Experimental results

When PbS (cubic) is measured, the linear thermal expansion coefficient is 20.3 10⁻⁶/K.

When Ge22As20Se58 (amorphous) is measured, the linear thermal expansion coefficient is 17 10⁻⁶/K.